- Al (interdiffusion, extrapolated to 0 at.% Mg, for Mg, 690 to 818 K): activation energy of diffusion (lab-measured) 125 kJ/mol